Laboratory data

composition, source, Curie temperature [K]
Sr1.8Ca0.2FeMoO6, lab-measured, 413
FeO(OH) (feroxyhyte (delta')), lab-measured, 455
Dy0.55Er0.45Al2, lab-measured, 40.8
ErRh4B4 (onset of ferromagnetic component with modulated spin structure; normal ferromagnet only below 0.71 K on cooling), lab-measured, 1.2
"Nd0.67Ba0.33Mn0.98Fe0.02O3 (Imma, powder, orthorhombic perovskite, ZFC at 0.05 T)", lab-measured, 131
"Ba7EuCu16P30 (Pbcn, orthorhombic superstructure of type-I clathrate, ordering presumed ferromagnetic)", lab-measured, 2.9
"La1.4Sr1.6Mn2O7 (polycrystal, approximate, onset of ferromagnetic and/or canted antiferromagnetic order)", lab-measured, 130
UIr, lab-measured, 46
DyFe10V2, lab-measured, 540
Fe5Si3, lab-measured, 373
"UAsSe (P4/nmm, PbFCl type)", lab-measured, 118
LaFe10.97Co1.03Si (approximate value), lab-measured, 293
"CoS2 (Pa-3, pyrite)", lab-measured, 110
"Ni3Al (Pm-3m, polycrystal, Cu3Au type, annealed Ni75Al25)", lab-measured, 38.5
Fe80P10B10 (amorphous), lab-measured, 637
Ni2MnSn (Heusler), lab-measured, 344